Experimental results

TaRh3 (α-TaRh3, cubic) | measured | unit cell a = 3.86 Å